Values from experiment

Q: What formation enthalpy has been measured for CdI2 (α, C6, 298 K)?
A: -200.7 kJ/mol.

Task: give the experimental result for Cu(IO3)2 (monoclinic).
Answer: formation enthalpy -411 kJ/mol

Task: give the experimental result for MgO (from enthalpy of combustion of the metal).
Answer: formation enthalpy -601.2 kJ/mol

Task: give the experimental result for ZnSe (α, 298 K).
Answer: formation enthalpy -182.8 kJ/mol